Experimental results

composition	activation energy of ionic conduction (lab-measured) [kcal/mol]
H2O (ice I, DC conductivity, for H, 263 K)	11
AgBr (fcc, for Ag)	7
Ag1.85Hg0.4Te0.65I1.35 (for Ag)	3.24
Zr0.9Sm0.2O2.1 (ceramic, for O, 1073 to 1573 K)	22
NH4H2PO4 (for H)	11
Zr0.9Y0.2O2.1 (ceramic, for O, 873 to 1573 K)	18